compound, source, density [g/cm³]
Cu (99.9% purity), experimental, 8.96
CaAl8Fe4O19 (hexagonal), experimental, 4.179